Values from experiment

formula	elastic constant C12 (experimental) [GPa]
U (α, 293 K)	46
Ge (adiabatic, 298 K)	48
NaMgF3 (perovskite (orthorhombic), 298 K)	50
Ag	91
Y3Al5O12 (Ia-3d, garnet)	113
Mn1.62Fe1.38Al2Si3O12 (garnet, 298 K)	112